{"formula": "Lu (enthalpy of atomisation at 298.15 K, 298.15 K)", "source": "experimental", "cohesive energy [kJ/mol]": 427.6}
{"formula": "Cu (heat of atomization at 298 K, 298 K)", "source": "experimental", "cohesive energy [kJ/mol]": 339}
{"formula": "Be (latent heat of sublimation)", "source": "experimental", "cohesive energy [kJ/mol]": 320.54}
{"formula": "Ni (standard enthalpy of atomisation)", "source": "experimental", "cohesive energy [kJ/mol]": 429.7}
{"formula": "Cr (atomisation enthalpy at 25 C, 298 K)", "source": "experimental", "cohesive energy [kJ/mol]": 396.6}
{"formula": "Te (standard enthalpy of atomization)", "source": "experimental", "cohesive energy [kJ/mol]": 196.6}
{"formula": "Co (enthalpy of formation of monatomic gas)", "source": "experimental", "cohesive energy [kJ/mol]": 425}
{"formula": "Ni (enthalpy of atomization from standard state, 298 K)", "source": "experimental", "cohesive energy [kJ/mol]": 426.8}
{"formula": "Ru (enthalpy of atomisation at 298.15 K, 298.15 K)", "source": "experimental", "cohesive energy [kJ/mol]": 642.7}
{"formula": "In (sublimation enthalpy)", "source": "experimental", "cohesive energy [kJ/mol]": 237}
{"formula": "Hg (solid)", "source": "experimental", "cohesive energy [kJ/mol]": 68}
{"formula": "Rb (atomisation enthalpy at 298 K, from the element's standard state, 298 K)", "source": "experimental", "cohesive energy [kJ/mol]": 82}